Measured properties

As measured, Be (at 10600 nm) is found to have a reflectance of 98 %.
As measured, CdSb (at 2000 nm, unpolarised light, practically constant over 1-3 um) is found to have a reflectance of 42 %.
Al (film, at 578 nm, evaporated) was studied experimentally, and its reflectance equals 90 %.
As measured, Re (at 413 nm) is found to have a reflectance of 48 %.
FeSb2S4 (at 580 nm, berthierite, R1, polished section) was studied experimentally, and its reflectance equals 31.5 %.
As measured, Hg6Si2O7 (at 400 nm, edgarbaileyite) is found to have a reflectance of 16.7 %.
As measured, CuAgSe (eucairite (α), mean, green light, in air, natural mineral) is found to have a reflectance of 30 %.
Cr (at 10000 nm, polished surface) was studied experimentally, and its reflectance equals 93 %.
W (at 1510 nm) was studied experimentally, and its reflectance equals 71 %.
FeTiO3 (ilmenite, white-light average, not a single wavelength) was studied experimentally, and its reflectance equals 19.5 %.
Ag (at 1000 nm) was studied experimentally, and its reflectance equals 96.5 %.
Au (film, at 10000 nm, freshly evaporated opaque film) was studied experimentally, and its reflectance equals 99.4 %.